In the laboratory, Fe (α, 273 K) shows a heat capacity of 24.3 J/(mol K). According to lab measurements, Al (98.74% Al, impure sample, mean over range, 290 to 373 K) has a heat capacity of 24.53 J/(mol K).